formula & method & density [g/cm³] \\
\hline
TeI (P-1, α, X-ray density) & experiment & 5.49 \\
Cr (Im-3m, bcc (α), X-ray density, 298 K) & experiment & 7.188 \\
NaCaAlF6(H2O) (P21/c, thomsenolite, measured specific gravity) & experiment & 2.98 \\
CaCO3 (aragonite, natural mineral, given as specific gravity) & experiment & 2.95 \\
Pb4Sb2S7 (meneghinite, synthetic, from specific gravity) & experiment & 6.296 \\
Ga2S3 & experiment & 3.6 \\
SiO2 (amorphous, film, TEOS deposited at 700 C) & experiment & 2.2 \\
NaBr (298 K) & experiment & 3.26 \\
MnS (alabandite, 298 K) & experiment & 4.05 \\
TiO2 (P42/mnm, rutile, specific gravity of natural mineral) & experiment & 4.2 \\
Li3PO4 (orthorhombic) & experiment & 2.41 \\
Cd4SiSe6 (α, monoclinic, X-ray density) & experiment & 5.5591 \\